formula, source, Curie-Weiss temperature [K]
NiTiO3, measured, -11
"SmMnSi2 (Cmcm, TbFeSi2 type)", measured, 482
ErH3.02 (polycrystal), measured, -19
"ErAu (Pm-3m, CsCl type)", measured, -4
"Eu1.2Mo6S8 (Chevrel phase, approximate)", measured, -0.6
"HoPd2Si (Pnma, Fe3C type)", measured, 2
Pr0.7Ca0.3CoO3 (perovskite), measured, -180
Cr2(SO4)3 (90 to 900 K), measured, -16
"FeF3 (R-3c, rhombohedral, approximate)", measured, -600
GdP, measured, -22.4
CdV2O4 (spinel), measured, -400
PrCrO3 (Pnma), measured, -133
CrAlF5, measured, -3
NdCo2Ge2 (I4/mmm), measured, -5.5
"Tb2Ti2O7 (Fd-3m, pyrochlore, crystal-field contribution excluded)", measured, -13
TmBa2Cu3O7 (orthorhombic 1-2-3), measured, -13
"Bi0.985Mn1.23Ti1.385O7 (Fd-3m, pyrochlore, oxygen-deficient (O7-δ))", measured, -68
HoP, measured, 6
PrCo2B2, measured, 25
"Fe0.67W0.33O0.99F2.01 (powder, annealed 45 h at 600 C, disordered)", measured, -310
"Mn0.0025Ag0.9975 (approximate, spin-glass alloy)", measured, 0
"Cu0.886Mn0.114 (10 wt% Mn, 293 to 523 K)", measured, 93
TbAl1.79Ni0.21, measured, 72
ZnMn2O4 (spinel), measured, -537